HgTlS2
Bandgap: 1.28 eV

PtTl2
Bandgap: 0 eV

AgTlSe2
Bandgap: 0.72 eV

thallium(I) iodide (TlI)
Bandgap: 2.8 eV